Reported measurements

formula, source, linear thermal expansion coefficient [10⁻⁶/K]
Zr0.92Y0.16O2.08, experimental, 9.721
"HfO2 (monoclinic, along b, 301 to 767 K)", experimental, 0.9
"SiO2 (low quartz, in the basal plane, 273 to 683 K)", experimental, 18.5
"KF (Fm-3m, 300 K)", experimental, 31.4
Bi (273 to 373 K), experimental, 12.5
"MgSiO3 (protoenstatite, mean up to 1000 C, approximate)", experimental, 9.8
"MgSiO3 (orthorhombic enstatite, along b, 300 K)", experimental, 14.5
Cd (273 to 373 K), experimental, 30
"BN (ceramic, hexagonal, hot-pressed, density 2.0 g/cm3)", experimental, 3.2
"Al23O27N5 (Fd-3m, spinel, 300 K)", experimental, 5.66
Al2O3, experimental, 5.4
"Ca (polycrystal, 123 K)", experimental, 18
"LiAlSiO4 (ceramic, β-eucryptite, sample Li5, 298 to 673 K)", experimental, -6.7
"SiO2 (cristobalite, mean linear coefficient, 1273 to 1573 K)", experimental, -1.7
"Be3Al2Si6O18 (beryl, along c, 298 to 873 K)", experimental, -0.9
"Bi (polycrystal, cast, 123 K)", experimental, 11.36
"Nb (Im-3m, bcc, 298 to 2273 K)", experimental, 9.03
Cd (423 K), experimental, 30.2
"Be (along c, 1200 K)", experimental, 19.5
"Cu12Sb4S13 (tetrahedrite, synthetic)", experimental, 10.5
"MgTiO3 (R-3, powder, geikielite, 25 C value of fit over 25-890 C, along c, 298 K)", experimental, 11
SnO2 (tetragonal), experimental, 4
Al (commercially pure), experimental, 24
Al (200 K), experimental, 20.3
"NH4H2PO4 (along a, 298 K)", experimental, 39
V2GeC, experimental, 9.4
TiB2 (ceramic), experimental, 4.8
"Al6Si2O13 (mullite, along c, 573 to 1273 K)", experimental, 5.7
U, experimental, 17
"YSi (approximate, 723 K)", experimental, 8.2
"In (tetragonal, along c, 298 K)", experimental, -5
"Au0.198Pt0.802 (composition converted from wt%, 373 K)", experimental, 8.1